Measured properties

compound	cohesive energy (experimental) [kJ/mol]
Y (enthalpy of atomisation at 298 K, 298 K)	431
SO3 (298 K)	1480
B (sublimation enthalpy to monatomic gas at 298 K, 298 K)	563
Ge (atomisation enthalpy)	377
Ag (atomization enthalpy at 298 K, not 0 K, 298 K)	285
Nb (standard enthalpy of atomization)	733
Te (enthalpy of atomisation at 298.15 K, 298.15 K)	197
Ge (standard enthalpy of atomization at 298 K, 298 K)	375
P (white, atomization enthalpy at 298 K, 298 K)	315
Pr (enthalpy of atomisation at 298 K, 298 K)	373
ThN	1430
CuS	668
Se (heat of atomization)	227
Ga (sublimation enthalpy)	277
V (standard enthalpy of atomisation)	514
Cd (enthalpy of atomisation)	112
Nb (enthalpy of atomisation at 298.15 K, 298 K)	753
Cu (Fm-3m, fcc)	338
Gd (standard enthalpy of atomisation)	397
Th (0 K)	598
Yb (enthalpy of atomisation at 298 K, from standard state, 298 K)	152
La (enthalpy of atomisation at 298 K, not 0 K, 298 K)	431
Bi (atomisation enthalpy)	207
Be (standard sublimation enthalpy, 298 K)	324
Fe (heat of sublimation)	415
Al (sublimation enthalpy to monatomic gas at 298 K, 298 K)	326
S (rhombic, atomization enthalpy at 298 K, 298 K)	279
Yb (atomisation enthalpy at 298 K, 298 K)	152
Rh (atomisation enthalpy at 298 K, 298 K)	556
Pb (enthalpy of atomization at 25 C, 298 K)	195
Rb (enthalpy of atomization)	81
Hg (solid, 0 K)	60